Measured properties

According to lab measurements, Co2FeSi (Fm-3m, L21, approximate) has a Curie temperature of 1100 K.

In the laboratory, LaMnO3 (film, approximate, strained on SrTiO3 (001)) shows a Curie temperature of 145 K.

In the laboratory, La0.7Ca0.24Sr0.06MnO3 shows a Curie temperature of 270 K.

According to lab measurements, YFe2 (cubic) has a Curie temperature of 542 K.

In the laboratory, Fe2O3 (maghemite (γ)) shows a Curie temperature of 856 K.

According to lab measurements, NiFeAlO4 (Fd-3m, spinel) has a Curie temperature of 325 K.

In the laboratory, Fe68Ru8Ga7Si17 shows a Curie temperature of 850 K.

In the laboratory, MnFe2O4 (Fd-3m, spinel, bulk) shows a Curie temperature of 603 K.

In the laboratory, ZrZn2 shows a Curie temperature of 28 K.

According to lab measurements, Y6Fe23 (Fm-3m, Th6Mn23 type, approximate) has a Curie temperature of 485 K.

According to lab measurements, UP0.4S0.6 (approximate) has a Curie temperature of 159 K.